Measured properties

formula & method & bulk modulus [GPa] \\
\hline
CsBr (Pm-3m, CsCl structure, adiabatic, 293 K) & experiment & 16 \\
Ni2SiO4 (Fd-3m, spinel, isothermal, K' fixed at 4) & experiment & 227 \\
ThS & experiment & 145 \\
Tb (300 K) & experiment & 39 \\
Sn & experiment & 57 \\
FeS2 (pyrite, 298 K) & experiment & 140 \\
Ca0.07Ba0.23Co3.95Ni0.05Sb12 (Im-3, polycrystal, skutterudite, 96% dense, 298 K) & experiment & 80 \\
ZrGeO4 (I41/a, scheelite) & experiment & 238 \\
Na (isothermal, 80 K) & experiment & 7.3 \\
LiBr (Fm-3m, rock salt, from stiffness constants) & experiment & 26 \\
LiI (Fm-3m, NaCl type, mean cation polyhedral modulus, equals crystal's by symmetry) & experiment & 19 \\
Fe2O3 (R-3c, haematite, isothermal, K' fixed at 4.0, 298 K) & experiment & 228 \\
HfO2 (powder, isothermal, pressure derivative assumed 5) & experiment & 145 \\
MgAl2O4 (Fd-3m, spinel, adiabatic, 298 K) & experiment & 197 \\
Li (average of several measurements, 100 K) & experiment & 12 \\
AgMg (beta', 250 K) & experiment & 66 \\
Ti (α) & experiment & 117 \\
Au & experiment & 171 \\
NaCl (isothermal) & experiment & 23 \\
SiC & experiment & 224 \\
Cu2V2O7 & experiment & 64 \\
La0.8Rh4P12 (Im-3, filled skutterudite, Murnaghan-Birch fit) & experiment & 126 \\
W (isotropic average from single-crystal elastic constants, 80 K) & experiment & 314 \\
CaMgSiO4 (monticellite, 298 K) & experiment & 113 \\
Nb (from measured single-crystal elastic constants, 240 K) & experiment & 171 \\
BeAlSiO4OH (euclase, isothermal, pressure derivative assumed 4) & experiment & 159 \\
PtC & experiment & 301 \\
YBa2Cu3O6.6 (Birch equation fit to low-pressure data, with B'=47) & experiment & 100 \\
Co2SiO4 (adiabatic, isotropic average, 300 K) & experiment & 148 \\
MnO (Fm-3m, rock salt, isothermal, 296 K) & experiment & 145 \\
Nd (isothermal, 298 K) & experiment & 33 \\
Mg2SiO4 (powder, forsterite) & experiment & 136 \\